SiC (F-43m, cubic (β), 100 K) | experimental | linear thermal expansion coefficient 0.3 10⁻⁶/K